Values from experiment

LaAl2 | measured | superconducting temperature 3.2 K
Mo2N (γ) | measured | superconducting temperature 5 K